Measured properties

According to lab measurements, Na (at 488 nm) has an extinction coefficient of 1.97.
According to lab measurements, Ni (at 540 nm) has an extinction coefficient of 3.27.
In the laboratory, Au (at 600 nm) shows an extinction coefficient of 3.24.
According to lab measurements, Au (film, at 500 nm, 298 K) has an extinction coefficient of 1.84.
According to lab measurements, Ag (at 1500 nm) has an extinction coefficient of 10.7.
According to lab measurements, CdTe (at 619.9 nm) has an extinction coefficient of 0.35.
According to lab measurements, TiO2 (film, at 650 nm, evaporated layer) has an extinction coefficient of 0.01.
According to lab measurements, Au (at 633 nm) has an extinction coefficient of 3.32.
According to lab measurements, Cu (at 488 nm) has an extinction coefficient of 2.53.
In the laboratory, GaP (at 77800 nm) shows an extinction coefficient of 0.00384.
According to lab measurements, Au (film, at 550 nm, wavelength approximate) has an extinction coefficient of 2.295.
In the laboratory, LiNbO3 (at 50000 nm, in the basal plane) shows an extinction coefficient of 1.57.
In the laboratory, Au (film, at 301 nm) shows an extinction coefficient of 1.889.
According to lab measurements, Si3N4 (amorphous, at 124 nm) has an extinction coefficient of 1.49.
In the laboratory, TiSi2 (at 590.4 nm, C54, along a) shows an extinction coefficient of 2.901.
In the laboratory, TaSi2 (P6222, at 619.9 nm, C40, in the basal plane) shows an extinction coefficient of 2.521.